The band gap of Y₅Si₃ is 0 eV, as it is metallic. Silicon nitride (Si₃N₄) is known to have a band gap of about 5.05 eV.